Measured properties

Experiment gives GaAs (at photon energy near the band gap, 300 K) a refractive index of 3.6. Experiments find that MgSiO3 (at 589 nm, enstatite, natural gem material, typical value, greatest principal value) has a refractive index of 1.7. Experiment gives Al(OH)3 (at 589 nm, gibbsite, two equal principal indices) a refractive index of 1.6. Experiments find that Mg3Si2O5(OH)4 (at 589 nm, chrysotile, along fibre axis, asbestos fibres, greatest principal value) has a refractive index of 1.6. Experiment gives AlN (at 4000 nm, in the basal plane, 298 K) a refractive index of 2.1. Experiment gives LiF (at 2e+06 nm, 300 K) a refractive index of 3. Experiments find that YPO4 (at 589 nm, xenotime, in the basal plane) has a refractive index of 1.7. Experiments find that TiO2 (Pbca, at 589 nm, brookite, middle principal value) has a refractive index of 2.6. Experiments find that AlP (F-43m, zincblende, 300 K) has a refractive index of 3. Experiment gives NH4Nd(SO4)2(H2O)4 (at 589 nm, greatest principal value) a refractive index of 1.5. Experiment gives NdPO4 (P21/c, at 589 nm, monazite, natural mineral, greatest principal value) a refractive index of 1.9. Experiments find that LiCaAlF6 (P-31c, lightly Cr-doped, along c) has a refractive index of 1.4. Experiment gives Ca0.8Fe1.2Si2O6 (at 589 nm, clinopyroxene, least principal value) a refractive index of 1.7. Experiment gives Mn (at 892 nm) a refractive index of 3. Experiment gives Ca(IO3)2(H2O)6 (at 530 nm, along a, 298 K) a refractive index of 1.6. Experiment gives TiO2 (film, at 550 nm, RF sputtered film on quartz) a refractive index of 2.7.